CsCdTmTe₃'s band gap is about 2.01 eV. CsHgSbSe₃'s band gap is 1.65 eV.